Reported measurements

compound, source, thermal conductivity [W/(m K)]
"Cu (metallurgical copper, 350 K)", measured, 380
RbTiOAsO4 (300 K), measured, 1.6
"Fe (Armco iron, approximate, at unspecified elevated temperature)", measured, 35
"Cu (Fm-3m, fcc)", measured, 402
Au (273 to 373 K), measured, 296
"Ta (bcc, 873 K)", measured, 67
"Al2O3 (ceramic, α, sintered, 973 K)", measured, 8
"CoSb3 (Im-3, skutterudite, lattice part, heavily doped, 373 K)", measured, 4.4